According to lab measurements, GaAs (Si-doped, As-vacancy complex related to Si, for As vacancy complex) has a defect level above the valence band of 0.22 eV. In the laboratory, Ge (donor, D+, for Co) shows a defect level above the valence band of 0.081 eV. According to lab measurements, CdS (acceptor, activation energy, P-ion-implanted n-type CdS, residual damage, for P) has a defect level above the valence band of 0.13 eV. In the laboratory, Si (donor, defect configuration uncertain, for Au) shows a defect level above the valence band of 0.35 eV. In the laboratory, InSb (F-43m, acceptor, for Co) shows a defect level above the valence band of 0.008 eV. In the laboratory, Si (donor, for Cr) shows a defect level above the valence band of 0.13 eV. According to lab measurements, GaN (acceptor, Ga site, for Mg) has a defect level above the valence band of 0.16 eV. According to lab measurements, Ge (first acceptor level (-/0) of E centre, activation energy for hole emission, not corrected for capture barrier, for P-vacancy pair) has a defect level above the valence band of 0.35 eV. In the laboratory, Ge (dopant ionization energy, extrinsic photoconductor, for Hg) shows a defect level above the valence band of 0.09 eV. According to lab measurements, Ge (acceptor, low concentration, for In) has a defect level above the valence band of 0.011 eV. According to lab measurements, Si (acceptor, neutron-irradiated and annealed Si:Al, approximate, for Al-related radiation defect complex (A1)) has a defect level above the valence band of 0.03 eV. In the laboratory, Ge (acceptor, for Ni) shows a defect level above the valence band of 0.4 eV. In the laboratory, Si (for B) shows a defect level above the valence band of 0.046 eV. According to lab measurements, InP (single acceptor (0/-), for Mn) has a defect level above the valence band of 0.2 eV. According to lab measurements, Si (donor, p-type, emission enthalpy, for Au, 250 to 300 K) has a defect level above the valence band of 0.34 eV. According to lab measurements, CdS (for Cu) has a defect level above the valence band of 1 eV.